formula, source, density [g/cm³]
"Ar (Fm-3m, fcc, 4 K)", lab-measured, 1.77
La2Se3, lab-measured, 6.32
"CuCrSnSe4 (cubic, X-ray density)", lab-measured, 6.01
"MgCO3(H2O)5 (lansfordite, calculated density)", lab-measured, 1.73
"CuAl6(PO4)4(OH)8(H2O)4 (turquoise, triclinic, calculated from X-ray cell)", lab-measured, 2.935
"Mg3Sb2 (P-3m1, hexagonal)", lab-measured, 4
TiCl3, lab-measured, 2.6
Zr3Zn2, lab-measured, 6.62
NbC (NaCl type), lab-measured, 7.76
Cu0.71Zn0.29 (70-30 brass), lab-measured, 8.5
Ca2Al2SiO6(OH)2 (kamaishilite), lab-measured, 2.83
Fe2TiO4 (ulvospinel), lab-measured, 4.78